[experimental] C (Fd-3m, diamond): breakdown field = 4 MV/cm
[experimental] Al2O3 (ceramic, average RMS at 60 Hz, 99.5% pure): breakdown field = 0.095 MV/cm
[experimental] Si3N4 (298 K): breakdown field = 0.1 MV/cm
[experimental] Ta2O5 (film, anodic 2200 A film, evaporated In counterelectrode, onset of current increase): breakdown field = 1.86 MV/cm
[experimental] SiC (P63mc, 4H, in the basal plane, 298 K): breakdown field = 2.2 MV/cm
[experimental] Si (approximate, pn junction depletion layer): breakdown field = 0.3 MV/cm
[experimental] SiO2 (amorphous, approximate, 300 K): breakdown field = 6 MV/cm
[experimental] NaCl (DC): breakdown field = 1.5 MV/cm